Values from experiment

[measured] Al2(SO4)3(H2O)18 (alunogenite, monoclinic, 290 K): density = 1.69 g/cm³
[measured] TiN (face-centred cubic): density = 5.43 g/cm³
[measured] P (red (violet)): density = 2.34 g/cm³
[measured] PbSeO3 (molybdomenite, calculated from X-ray cell): density = 7.12 g/cm³
[measured] (NH4)2PoCl6: density = 2.76 g/cm³
[measured] KCl (small crystals, 303 K): density = 1.9841 g/cm³
[measured] RhBiS (P213, pyrite-type derivative, 298 K): density = 9.88 g/cm³
[measured] La2S3 (hexagonal): density = 4.91 g/cm³
[measured] MoAl5: density = 3.981 g/cm³
[measured] Rb2Mn3S4 (Ibam, orthorhombic, Cs2Mn3S4 type): density = 3.42 g/cm³
[measured] MgAl2O4 (Fd-3m, spinel, pure spinel): density = 3.58 g/cm³
[measured] Ag2F (hexagonal): density = 8.6 g/cm³
[measured] Fe3Al: density = 6.7 g/cm³
[measured] Al2SiO4F2 (topaz, natural, blue and colorless): density = 3.56 g/cm³
[measured] NiTeSe (P-3m1, kitkaite, calculated from X-ray cell): density = 7.22 g/cm³
[measured] HAuCl4: density = 3.9 g/cm³